composition	thermal conductivity (lab-measured) [W/(m K)]
Al2Si4O10(OH)2 (polycrystal, pyrophyllite, mixed-orientation aggregate, average)	4.5
Cu (maximum near 20 K, strongly purity dependent, 20 K)	12200
Pu0.934Ga0.066 (δ, 373 K)	8.68
Ba8Ga16Ge30 (Pm-3n, polycrystal, type-I clathrate, 298 K)	2.1
HgCl2 (polycrystal, pressed compact, 273 K)	1.05
SiC (α, approximate, 298 K)	100
MgO (ceramic, 298 K)	48
K (polycrystal, 273 to 373 K)	92
S	0.2642
Ne (solid, 20 K)	0.3
Sm (α-Sm, 300 K)	13.3
Al2O3 (ceramic, hot-pressed, 98.9% dense, 298 K)	29.6
Al2SiO4F2 (topaz, mean over directions, natural, 298 K)	11.3
InP (2e+16 carriers per cm³, n-type, carriers at 77 K, 300 K)	70
K	104
Al6Si2O13 (ceramic, mullite, 1273 K)	3.8379
AlN (ceramic, >99.8% pure, 373 K)	220
Fe (1000 K)	32.8
La1.4Nd0.6Zr2O7 (1273 K)	1.53
PbTe (n-type doped, conductivity 1350 S/cm, 298 K)	3.1
InP (F-43m, 800 K)	17
MgO (Fm-3m, periclase, 1273 K)	7
Cd (polycrystal, redistilled, cast, 223 K)	94.3
Ca3Co4O9 (ceramic, total, undoped oxide without carbon additive, 298 K)	0.62